Q: What melting point has been measured for PbSe (congruent)?
A: 1080 °C.

Task: give the experimental result for Cr2Al11 (incongruent).
Answer: melting point 940 °C

Task: give the experimental result for CaBr2(H2O)6.
Answer: melting point 30 °C

Task: give the experimental result for I2.
Answer: melting point 112 °C